Values from experiment

As measured, HKSi2O5 (at 589 nm, least principal value) is found to have a refractive index of 1.5.
YAlO3 (laser crystal, along c) was studied experimentally, and its refractive index equals 2.
CuCl (at 540 nm) was studied experimentally, and its refractive index equals 1.9.
CaPb3Al2Si10O27(H2O)3 (P-31c, at 589 nm, wickenburgite, in the basal plane) was studied experimentally, and its refractive index equals 1.7.
C (Fd-3m, at 589 nm, diamond, yellow light, wavelength not stated exactly) was studied experimentally, and its refractive index equals 2.4.
CaTiO3 (average index) was studied experimentally, and its refractive index equals 2.4.
InSb (F-43m, zincblende, 300 K) was studied experimentally, and its refractive index equals 3.9.
Na2Co(SO4)2(H2O)4 (at 589 nm, greatest principal value) was studied experimentally, and its refractive index equals 1.5.
GeO2 (at 589 nm, quartz type (hexagonal), along c) was studied experimentally, and its refractive index equals 1.7.
As measured, SiC (R3m, at 616 nm, 15R, along c) is found to have a refractive index of 2.7.
As measured, CoSO3(H2O)6 (at 589 nm, in the basal plane) is found to have a refractive index of 1.6.
SiO2 (amorphous, film, at 633 nm, ion beam sputtered, no ion assist) was studied experimentally, and its refractive index equals 1.5.